[lab-measured] Ir0.750Os0.127Pt0.123 (polycrystal, composition converted from wt%, 2083 K): linear thermal expansion coefficient = 8.8 10⁻⁶/K
[lab-measured] LiCl (Fm-3m, NaCl structure, 100 K): linear thermal expansion coefficient = 24.4 10⁻⁶/K